Laboratory data

By experiment, one obtains for MoZn22 (orthorhombic, Zn content approximate) a unit cell of a = 6.51 Å, b = 10.63 Å, c = 9.21 Å.

Measurements on Cr2(MoO4)3 (monoclinic, 298 K) yield a unit cell of a = 15.55 Å, b = 9.15 Å, c = 18.1 Å.

By experiment, one obtains for Fe2B a unit cell of a = 5.11 Å, c = 4.25 Å.

Measurements on CrO3 (orthorhombic, C2cm setting) yield a unit cell of a = 4.79 Å, b = 8.56 Å, c = 5.74 Å.